Measured properties

Mn(HSO4)2(H2SO4)2 (mean S-OH (protonated O) in H2SO4 groups, for S-O) | experimental | bond length 1.522 Å
Li2Al2Si3O10 (P6222, high-quartz solid solution, for Li-O) | experimental | bond length 2.064 Å
KF (Fm-3m, NaCl type (B1), for K-F) | experimental | bond length 2.664 Å
Ir(NH3)5(SCN)(ClO4)2 (mean metal-ammonia distance, for Ir-N) | experimental | bond length 2.121 Å
Nd (P63/mmc, double hcp, shorter of two near-neighbour distances, for Nd-Nd, 298 K) | experimental | bond length 3.628 Å
LiNi0.45Co0.15Mn0.4O2 (R-3m, Ni on Li 3b site, site average, for Ni-O) | experimental | bond length 2.1046 Å
VOF3 (to terminal F, for V-F) | experimental | bond length 1.7 Å
ZrF4 (α, monoclinic, for Zr-F) | experimental | bond length 2.1 Å
Xe2SO3F3AsF6 (P21/c, terminal oxygen O(3), for S-O) | experimental | bond length 1.39 Å
SiO2 (coesite, mean over SiO4 tetrahedron, Si2 site, for Si-O) | experimental | bond length 1.612 Å
NaAlSi2O6 (jadeite (clinopyroxene), mean of 6 bonds, M1 site, for Al-O) | experimental | bond length 1.929 Å
Bi4Cu4S9 (Pnma, mean, three-coordinated Cu, for Cu-S) | experimental | bond length 2.25 Å